Reported measurements

formula & method & superconducting temperature [K] \\
\hline
UPd2Al3 & experiment & 1.9 \\
URu2Si2 (annealed at 1000 C, ambient pressure) & experiment & 1.3 \\
ZrNi2Ga (Fm-3m, Heusler) & experiment & 2.85 \\
Hg (α) & experiment & 4.15 \\
PdTe1.08 & experiment & 1.88 \\
Bi2Sr2CaCu2O8 & experiment & 88 \\
Be (P63/mmc, α, A3) & experiment & 0.026 \\
Nb3Ge & experiment & 22.5 \\
EuBa2Cu3O7 (orthorhombic, nominal O(7-delta)) & experiment & 92 \\
Sr0.59K0.41Fe2As1.99 (polycrystal, zero resistance, filament in 0.60 mm Ag/Fe-sheathed tape, K content varies 0.37-0.41) & experiment & 30.4 \\
TmRh4B4 (P42/nmc, CeCo4B4 type, primitive tetragonal) & experiment & 9.86 \\
YBa2Cu3O6.58 (as-quenched) & experiment & 56 \\
YBa2Cu3O7 (powder) & experiment & 91.5 \\
Ti0.25Nb0.75 & experiment & 9.93 \\
Mo3Ru (Pm-3n, A15) & experiment & 10.6 \\
Tl2Ba2CaCu2O8 (powder, onset) & experiment & 98 \\
YBa2Cu2.85Ni0.15O7 (onset; nominal O7) & experiment & 54 \\
YRu4P12 (filled skutterudite) & experiment & 8.5 \\
NbSe2 (2H) & experiment & 7.3 \\
Nb (film, rf sputtered, 350 nm thick, resistivity ratio 2.64) & experiment & 8.6 \\
Lu5Rh4Ge10 (tP38) & experiment & 2.79 \\
LaO0.96F0.04FeAs (approximate, in 9.9 T field parallel to ab) & experiment & 14 \\
K0.86Fe2Se1.82 (onset, approximate; crystals show multiphase features) & experiment & 31 \\
YBa2Cu3O7 (film, approximate, epitaxial film on SrTiO3-buffered MgO) & experiment & 90 \\